By experiment, one obtains for ZrNi2Ga (Heusler, calorimetric) a Debye temperature of 300 K. Measurements on Pb (fit to heat capacity over a wide temperature range, pre-1926 data, calorimetric) yield a Debye temperature of 88 K. Measurements on KCl yield a Debye temperature of 233 K. Measurements on Ti0.6342Nb0.3658 (Im-3m, bcc, beta-annealed and quenched, calorimetric) yield a Debye temperature of 223 K. By experiment, one obtains for In (from heat capacity near T = half theta, calorimetric) a Debye temperature of 140 K. Measurements on Nb2C yield a Debye temperature of 411 K. Measurements on W (Im-3m, bcc, approximate, calorimetric) yield a Debye temperature of 310 K. Measurements on Si (below 5 K, neutron-irradiated then annealed at 780 C, calorimetric) yield a Debye temperature of 642 K. By experiment, one obtains for Li (average value) a Debye temperature of 430 K. Measurements on Cu (elastic) yield a Debye temperature of 342 K. By experiment, one obtains for Mn0.95V0.05O (Fm-3m, NaCl type) a Debye temperature of 358 K. Measurements on Cl2 (solid, determined at T about half the Debye temperature, calorimetric) yield a Debye temperature of 115 K. By experiment, one obtains for Tl (Debye-function fit to heat capacity data, calorimetric) a Debye temperature of 96 K. Measurements on Sb (Debye fit to heat capacity where Cv is about half the Dulong-Petit value, calorimetric) yield a Debye temperature of 200 K. By experiment, one obtains for Ru a Debye temperature of 530 K. Measurements on Sc (α (hcp)) yield a Debye temperature of 304.5 K. By experiment, one obtains for Ag (value at absolute zero) a Debye temperature of 228 K. Measurements on As (from specific heat at half the Dulong-Petit value, calorimetric) yield a Debye temperature of 285 K. Measurements on Na (low temperature limit) yield a Debye temperature of 158 K. By experiment, one obtains for C (diamond, low temperature limit) a Debye temperature of 2230 K. By experiment, one obtains for Ge (elastic-limit (low-temperature) value, semiconducting phase) a Debye temperature of 378 K. Measurements on C (cubic, zero-temperature value, extrapolated from 4 K, elastic) yield a Debye temperature of 2239.6 K. Measurements on PbMo6S8 (effective value at room temperature, approximate, calorimetric, 298 K) yield a Debye temperature of 400 K. Measurements on Fe (α (bcc)) yield a Debye temperature of 420 K. By experiment, one obtains for YB12 a Debye temperature of 1064 K. Measurements on Cr (mostly from low-temperature calorimetry) yield a Debye temperature of 630 K. Measurements on Nb3Sn (from low-temperature specific heat, calorimetric) yield a Debye temperature of 228 K. Measurements on ZrZn2 (amorphous, as-sputtered, sample 47, calorimetric) yield a Debye temperature of 210 K. Measurements on Np (Pnma, α, calorimetric) yield a Debye temperature of 240 K. Measurements on Co (Debye fit where cv is half the Dulong-Petit value, calorimetric) yield a Debye temperature of 385 K. Measurements on NaCl (calorimetric, 10 K) yield a Debye temperature of 308 K. By experiment, one obtains for Rb (Im-3m, bcc) a Debye temperature of 55.5 K.